Laboratory data

## Fe0.932O
Experimental results
Néel temperature: 199 K

## Mn3Al2Ge3O12 (Ia-3d)
Experimental results
Néel temperature: 6.65 K

## MnP
Experimental results
Néel temperature: 47 K

## PuPt3 (Pm-3m, AuCu3 type)
Experimental results
Néel temperature: 40 K

## Tb (paramagnetic to helical)
Experimental results
Néel temperature: 230 K

## Cu2NiGeS4
Experimental results
Néel temperature: 36 K

## Cr (bulk metal)
Experimental results
Néel temperature: 311 K

## BaFe2As2 (I4/mmm, ThCr2Si2 type, approximate, spin-density wave, concurrent with orthorhombic transition)
Experimental results
Néel temperature: 140 K